- B4C (ceramic, hot-pressed without additive, porosity below 0.5%): shear modulus (measured) 188 GPa
- C (diamond, isotropic average from single-crystal constants, 298 K): shear modulus (measured) 535.7 GPa